Experimental results

By experiment, one obtains for Cs (sublimation enthalpy at 298 K, 298 K) a cohesive energy of 19 kcal/mol.
By experiment, one obtains for SmS a cohesive energy of 217.9 kcal/mol.
Measurements on Ca (sublimation energy converted to 0 K, 0 K) yield a cohesive energy of 39.2 kcal/mol.
By experiment, one obtains for C (heat of sublimation) a cohesive energy of 171.7 kcal/mol.
By experiment, one obtains for K (heat of sublimation at 25 C, 298 K) a cohesive energy of 21 kcal/mol.
By experiment, one obtains for As a cohesive energy of 69 kcal/mol.
Measurements on V (latent heat of sublimation) yield a cohesive energy of 121 kcal/mol.
Measurements on Sb (heat of atomization) yield a cohesive energy of 60.8 kcal/mol.
By experiment, one obtains for Sb (atomization enthalpy at 298 K, 298 K) a cohesive energy of 63.2 kcal/mol.
By experiment, one obtains for PbF2 a cohesive energy of 244.2 kcal/mol.